Laboratory data

By experiment, one obtains for PrHg3 (P63/mmc, Ni3Sn type) a unit cell of a = 6.724 Å, c = 4.937 Å.

Measurements on BaBiO3 (pseudocubic subcell) yield a unit cell of a = 4.34 Å, c = 4.32 Å.

Measurements on NH4ZnBP2O8 (monoclinic) yield a unit cell of a = 12.848 Å, b = 12.896 Å, c = 8.519 Å.

By experiment, one obtains for KAl3Si3O10(OH)2 (muscovite, monoclinic) a unit cell of a = 5.18 Å, b = 8.96 Å, c = 20.15 Å.

Measurements on (NO2)0.23(NO)0.77Zr(NO3)5 (I41/a, 160 K) yield a unit cell of a = 13.675 Å, c = 25.489 Å.

Measurements on ZnO (P63mc, wurtzite) yield a unit cell of a = 3.249 Å, c = 5.205 Å.

By experiment, one obtains for U4O9 (sub-cell common with UO2, not full superstructure cell) a unit cell of a = 5.43 Å.

Measurements on TiCo2 (P63/mmc, C36, MgNi2 type) yield a unit cell of a = 4.72 Å, c = 15.37 Å.